Measured properties

[experimental] Ba0.6K0.4BiO3 (powder, cubic perovskite): superconducting temperature = 29.8 K
[experimental] C6Yb (graphite intercalation compound): superconducting temperature = 6.5 K
[experimental] Nb58Rh42 (amorphous, melt-quenched metallic glass): superconducting temperature = 4.7 K
[experimental] Bi0.1PtSb0.9: superconducting temperature = 1.5 K